composition	band gap (measured) [eV]
Al0.25Ga0.25In0.5P (direct, near direct-indirect crossover, lattice matched to GaAs)	2.23
GaAs (cubic, 298 K)	1.38